Measurements on TlCl (at 18519 nm) yield a refractive index of 2.06.
Measurements on ZnO (experimental value compared with calculation at 2.4 eV) yield a refractive index of 2.
Measurements on Mg6Fe2(OH)16CO3(H2O)4 (at 589 nm, sjögrenite, hexagonal, along c) yield a refractive index of 1.55.
Measurements on BaFe2TiSi2O9 (at 589 nm, bafertisite, middle principal value) yield a refractive index of 1.83.
Measurements on AgAsS2 (C2/c, at 589 nm, smithite, single value for biaxial crystal) yield a refractive index of 3.27.
Measurements on ZnTe (at 299792 nm, at 1 THz) yield a refractive index of 3.17.
By experiment, one obtains for GeO2 (at 589 nm, quartz, least principal value) a refractive index of 1.705.
Measurements on FeSiO3 (at 589 nm, orthoferrosilite, single value listed for anisotropic crystal) yield a refractive index of 1.79.
By experiment, one obtains for SiO2 (at 589 nm, low quartz (β-quartz in source's naming), along c) a refractive index of 1.5523.
Measurements on KFe(SO4)2(H2O)12 (at 486.1 nm, alum) yield a refractive index of 1.4893.
Measurements on Cs2SeO4 (at 671 nm, greatest principal value) yield a refractive index of 1.5964.
Measurements on Cu (at 589.3 nm, bulk metal) yield a refractive index of 0.64.